Laboratory data

Experiment gives SiO2 (amorphous, silica glass, increases somewhat with strain, 293 K) a Young's modulus of 73 GPa.
Experiment gives CaF2 (Irtran 3, 298 K) a Young's modulus of 99 GPa.
Experiment gives Mn (polycrystal, α, annealed, 473 K) a Young's modulus of 186 GPa.
Experiment gives AlN (ceramic, 99.8% pure) a Young's modulus of 310 GPa.
Experiments find that Mg85Y10Cu5 (amorphous, rapidly quenched ribbon) has a Young's modulus of 44 GPa.
Experiments find that SiO2 (amorphous) has a Young's modulus of 72 GPa.
Experiments find that Al2O3 (ceramic, textured polycrystal, stress parallel to extrusion axis, some porosity, along c, 295 K) has a Young's modulus of 392 GPa.
Experiment gives Si3N4 (film, LPCVD silicon nitride film, deposited at 835 C) a Young's modulus of 276 GPa.